- LiSi2N3 (Cmc21, wurtzite-related, mean of 4 bonds, for Si-N): bond length (lab-measured) 1.75 Å
- URh2Si2 (I4/mmm, ThCr2Si2 type, for U-Rh): bond length (lab-measured) 3.209 Å